Q: What unit cell has been measured for BaSrNb2O6F (Fd-3m, pyrochlore)?
A: a = 10.525 Å.